Measured properties

Experiments find that Hf (hex) has a Debye temperature of 252 K. Experiments find that Rh (low-temperature limit, calorimetric) has a Debye temperature of 512 K. Experiments find that Hf has a Debye temperature of 254 K. Experiments find that YC1.35 (I-43d, sesquicarbide, Pu2C3 type, calorimetric) has a Debye temperature of 557 K. Experiment gives Ba8Zn7.7Ge38.3 a Debye temperature of 226 K. Experiments find that Ti (limit T to 0 K, calorimetric) has a Debye temperature of 420 K. Experiment gives Sr (fcc) a Debye temperature of 150 K. Experiments find that K (Im-3m, bcc, T = 0 limit, from lattice heat capacity at fixed volume, calorimetric, 0 K) has a Debye temperature of 90.6 K. Experiment gives Al (from fit over 20-300 K, resistivity) a Debye temperature of 421.3 K. Experiments find that Nb0.62Ru0.38 has a Debye temperature of 405 K. Experiments find that Mo (moderate-temperature value) has a Debye temperature of 380 K. Experiment gives Al2O3 (elastic, 800 K) a Debye temperature of 1001 K. Experiments find that Sr has a Debye temperature of 140 K. Experiments find that ZnF2 (P42/mnm, rutile, from Hill average sound velocities at room temperature, elastic, 296 K) has a Debye temperature of 416.7 K. Experiment gives Sn (α, from the -2 moment of the phonon spectrum (Debye-Waller type)) a Debye temperature of 169 K. Experiments find that Sc (Debye fit near T = 0.3 theta, calorimetric) has a Debye temperature of 360 K. Experiment gives C24HSO4(H2SO4)2 (from in-plane resistivity, approximate Bloch-Gruneisen behaviour, in the basal plane, resistivity) a Debye temperature of 237 K. Experiment gives RbBr (from elastic constants, elastic) a Debye temperature of 129 K. Experiment gives Mn (low-temperature value) a Debye temperature of 410 K. Experiment gives Zn (P63/mmc, hcp) a Debye temperature of 200 K. Experiment gives ZnSnAs2 (elastic) a Debye temperature of 270 K. Experiment gives Ti (P63/mmc, hcp, calorimetric) a Debye temperature of 360 K. Experiments find that Ir (fcc, calorimetric, 298 K) has a Debye temperature of 228 K. Experiment gives Mg (from measured elastic constants extrapolated from 4.2 K to 0 K, elastic, 0 K) a Debye temperature of 386 K.